MgTi2O5 (orthorhombic, 298 K) was studied experimentally, and its standard entropy equals 135.6 J/(mol K).
As measured, Pb (298.15 K) is found to have a standard entropy of 64.81 J/(mol K).
Hg2Cl2 (calomel, tetragonal, 298 K) was studied experimentally, and its standard entropy equals 192.54 J/(mol K).
As measured, BeCl2 (α, 298 K) is found to have a standard entropy of 82.68 J/(mol K).